[experimental] CaMn(SiO3)2(OH)(H2O)2 (ruizite): monoclinic angle β = 91 °
[experimental] SrAl2O4 (monoclinic): monoclinic angle β = 93.411 °
[experimental] SCl3SbCl6: monoclinic angle β = 108.06 °
[experimental] (NH4)2Ga2Ge2Se8: monoclinic angle β = 92.4 °
[experimental] KGaGe1.37Sn0.63Se6: monoclinic angle β = 116.83 °
[experimental] Cu2GeSe3 (monoclinic): monoclinic angle β = 125.83 °
[experimental] Ca2Si5N8 (monoclinic): monoclinic angle β = 112.03 °
[experimental] Rb8Th(MoO4)6 (monoclinic): monoclinic angle β = 116.25 °
[experimental] Lu2WO6: monoclinic angle β = 104.52 °
[experimental] Al2Si4O10(OH)2 (pyrophyllite, monoclinic): monoclinic angle β = 100 °
[experimental] (UO2)(MoO4): monoclinic angle β = 104.6 °
[experimental] TeCl4 (monoclinic): monoclinic angle β = 117 °